Measured properties

- HgCl2: melting point (lab-measured) 288 °C
- PbTe (Fm-3m, NaCl type): melting point (lab-measured) 920 °C
- Ho2O3 (approximate): melting point (lab-measured) 2395 °C
- FeTb(BO2)6 (monoclinic): melting point (lab-measured) 1083 °C
- PbTe2O5 (incongruent): melting point (lab-measured) 480 °C
- Ru (close-packed hexagonal): melting point (lab-measured) 2310 °C
- SmF3: melting point (lab-measured) 1305 °C
- Ga2O3 (C2/m, β): melting point (lab-measured) 1795 °C
- P2O5 (orthorhombic O'-form): melting point (lab-measured) 580 °C
- Cs2TeCl6: melting point (lab-measured) 719 °C
- NiF2 (P42/mnm, rutile): melting point (lab-measured) 1450 °C
- MnTiO3 (congruent): melting point (lab-measured) 1390 °C
- KCN: melting point (lab-measured) 620 °C
- CrCl3 (above the 1 atm sublimation temperature): melting point (lab-measured) 1152 °C
- ZrS2 (hexagonal): melting point (lab-measured) 1550 °C
- K3TiCl6: melting point (lab-measured) 762 °C
- Mo3Ge (incongruent, peritectic, approximate): melting point (lab-measured) 1750 °C
- H3PO3: melting point (lab-measured) 72.6 °C
- Lu (distilled metal): melting point (lab-measured) 1652 °C
- Ga2La (congruent): melting point (lab-measured) 1450 °C
- Sb (rhombohedral): melting point (lab-measured) 630 °C
- Al2O3 (α (corundum)): melting point (lab-measured) 2050 °C
- K0.70Sn2.70Bi11.30Se20 (monoclinic, congruent): melting point (lab-measured) 676 °C
- VSi2 (hexagonal): melting point (lab-measured) 1660 °C